| compound | resistivity [μΩ cm], experimental |
|---|---|
| NdSe (Fm-3m, NaCl type) | 60 |
| Au (film, electroless deposit) | 2.1 |
| Ca (373 K) | 4.75 |
| Th (residual resistivity subtracted, 295 K) | 15.2 |